FeSi2 (E_g = 0.85 eV) is a semiconductor.

What is the bandgap of FeTi? It has none, as it is a metal.